Table 3. Band gap of some solids
Material	Eg (eV)
BaCdGeS4	2.58
lithium indium sulfide	3.57